Laboratory data

WO2 | measured | formation enthalpy -587 kJ/mol
WSi2 (298 K) | measured | formation enthalpy -93.5 kJ/mol
Pb3O4 (298 K) | measured | formation enthalpy -733.5 kJ/mol
AuSe (monoclinic, 298 K) | measured | formation enthalpy -7.9 kJ/mol